Reported measurements

formula	diffusion prefactor D0 (measured) [cm²/s]
Fe (polycrystal, α, for C, 623 to 1123 K)	0.0062
Ge (for Ga, 873 to 1173 K)	34